Values from experiment

Experiment gives BaPr2Ti5O14 (ceramic, microwave frequency) a static permittivity of 81.
Experiment gives TiO2 (low audio frequency, representative value, 298 K) a static permittivity of 100.
Experiments find that Al2O3 (ceramic, 99.5% pure alumina, typical value) has a static permittivity of 10.
Experiments find that BaBi4Ti4O15 (orthorhombic, approximate, 298 K) has a static permittivity of 150.
Experiment gives Ba0.4La4Ti3.4O13.2 (ceramic, at microwave frequencies) a static permittivity of 45.
Experiment gives Al2O3 (ceramic, 99.5% pure, at 1 MHz, 298 K) a static permittivity of 9.7.
Experiments find that Ta2O5 (amorphous, film, at 100 kHz, annealed at 600 C, on Pt-coated Si, 298 K) has a static permittivity of 29.5.
Experiments find that PbTe (film) has a static permittivity of 1380.
Experiment gives (Ca0.4Sm0.4TiO3)0.4(Li0.5Nd0.5TiO3)0.6 (ceramic, perovskite, at microwave frequency) a static permittivity of 110.
Experiments find that Ba0.6La4Ti3.6O13.8 (ceramic, at microwave frequencies) has a static permittivity of 45.
Experiment gives CaTa2O6 (ceramic, microwave frequency) a static permittivity of 21.2.
Experiment gives La4Mg3W3O18 (ceramic, A- and B-site ordered perovskite, microwave frequency) a static permittivity of 24.
Experiment gives SiO2 (amorphous, at 9.4 GHz, 1273 K) a static permittivity of 3.91.
Experiments find that BaSO4 (barite, at radio frequency, along a) has a static permittivity of 7.1.
Experiments find that BaTiO3 (film, at 1 GHz, undoped, epitaxial on LaAlO3) has a static permittivity of 593.
Experiments find that NH4Cl (solid, temperature doubtful, printed as about 20 K) has a static permittivity of 7.22.
Experiment gives SiC (4H, 100 kHz to 1 MHz, in the basal plane, 298 K) a static permittivity of 9.76.
Experiments find that PrTiNbO6 (ceramic, at 4.85 GHz) has a static permittivity of 53.
Experiments find that H2O (polycrystal, ice, low-frequency limit, from Curie-Weiss fit, 233 K) has a static permittivity of 115.
Experiment gives BaTiO3 (tetragonal, approximate value, along a) a static permittivity of 4000.
Experiment gives SiO2 (amorphous, at 1 kHz, 473 K) a static permittivity of 4.
Experiments find that SiO2 (α-quartz, constant strain (clamped), in the basal plane, 293 K) has a static permittivity of 4.428.
Experiment gives Ta2O5 (film, 100 nm gate dielectric film) a static permittivity of 21.
Experiment gives CuSO4 (anhydrous, at 60 MHz, 293 K) a static permittivity of 10.3.
Experiment gives SrBi2Nb2O9 (ceramic, small-signal, approximate, 298 K) a static permittivity of 190.
Experiment gives GaAs (300 K) a static permittivity of 12.8.
Experiments find that ZnTe (cubic (-43m)) has a static permittivity of 10.1.
Experiments find that AgCl (1.5 K) has a static permittivity of 9.5.
Experiment gives InSb (table mostly at 300 K) a static permittivity of 17.88.
Experiments find that GaP (from Coulomb fit to distant pair lines, low temperature) has a static permittivity of 11.02.
Experiments find that BaMg6Ti6O19 (ceramic, at 2 GHz) has a static permittivity of 39.
Experiments find that La2Ti2O7 (ceramic) has a static permittivity of 37.